ZnSiP2 (I-42d, along c, 300 K) by measurement -> static permittivity 11.15
MgCO3 (at 200 kHz, 291 K) by measurement -> static permittivity 8.1
BaTiO3 (ceramic, poled, along poling axis, constant stress) by measurement -> static permittivity 1700
SiO2 (amorphous, film, anodic passive film on the metal) by measurement -> static permittivity 3.8
Ba(Dy0.5Ta0.5)O3 (ceramic, at microwave frequency) by measurement -> static permittivity 34
CsI (Pm-3m, CsCl structure, 200 K) by measurement -> static permittivity 6.46
InP (from infrared data, 298 K) by measurement -> static permittivity 12.61
Pb0.475Ca0.475La0.05Fe0.5Nb0.5O3 (ceramic, microwave, slight oxygen excess) by measurement -> static permittivity 103.4
LiNbO3 (clamped, congruent, undoped, along c, 298 K) by measurement -> static permittivity 30
ZnO (free (constant stress), along c) by measurement -> static permittivity 11
Na0.76Ca0.24Al1.24Si2.76O8 (plagioclase, radio frequencies, natural mineral) by measurement -> static permittivity 6.03
InSb (F-43m, zincblende) by measurement -> static permittivity 17.88